By experiment, one obtains for Si (doping 1e18 cm-3, 300 K) an electron mobility of 270 cm²/(V s).
By experiment, one obtains for InSb (0.005 ohm cm, 300 K) an electron mobility of 60000 cm²/(V s).